Measured properties

formula, source, Curie temperature [K]
FeCr2O4 (spinel), lab-measured, 80
"Sr1.7Eu0.3FeMoO6 (Fm-3m, cubic double perovskite, 21.58% Fe/Mo antisite defects)", lab-measured, 416
Co2Ba2Fe12O22 (hexagonal ferrite (magnetoplumbite type)), lab-measured, 613
"Tm3Fe5O12 (Ia-3d, garnet, ferrimagnetic ordering, listed as Neel temperature)", lab-measured, 549
Ho (helical antiferromagnet to conical ferromagnet), lab-measured, 20
"Y3Fe27.2Cr1.8H3.8 (C2/m, powder)", lab-measured, 488
Fe2C (hcp), lab-measured, 653
"Fe3GeTe2 (film, exfoliated, five layers)", lab-measured, 220
Y3Ga0.75Fe4.25O12 (garnet), lab-measured, 460
"DyCo4B (P6/mmm, CeCo4B type)", lab-measured, 427
Sm2Fe17N3 (rhombohedral), lab-measured, 749
"Mn3CuN (perovskite, tetragonal distortion below)", lab-measured, 143
FeRhNb0.0833, lab-measured, 834
"MnP (Pnma, MnP type, ferromagnetic above 47 K, helical below)", lab-measured, 291
Pd0.8822Ni0.1178, lab-measured, 177
LaCo13, lab-measured, 1290
Gd5Si2Ge2, lab-measured, 277
"Tb (helical to ferromagnetic transition, zero field)", lab-measured, 220
SrFe12O19 (hexaferrite), lab-measured, 746
La0.8Na0.2MnO3, lab-measured, 330
DyCo4B, lab-measured, 428
"Sr1.9Eu0.1FeMoO6 (Fm-3m, cubic double perovskite, 18.78% Fe/Mo antisite defects)", lab-measured, 408
Co17Lu2, lab-measured, 1200
Nd2PdGe3 (AlB2-derived hexagonal), lab-measured, 6
"Co(ReO4)2 (P-3m1, powder)", lab-measured, 4.7
Fe3O4 (ferrimagnet), lab-measured, 860
La0.5Sr0.5Mn0.95Cr0.05O3, lab-measured, 319
Eu2In (first-order transition), lab-measured, 58
Ca2Ru0.933Cr0.067O4 (onset of weak ferromagnetic order), lab-measured, 130
"MnBi (distorted NiAs type, high-temperature phase, quenched high-temperature phase)", lab-measured, 453
"La0.7Sr0.3Mn0.9Ti0.1O3 (polycrystal, perovskite, broad transition)", lab-measured, 266
"MnBi (P63/mmc, low-temperature phase (LTP), coincides with structural transition to Mn1.08Bi on heating)", lab-measured, 628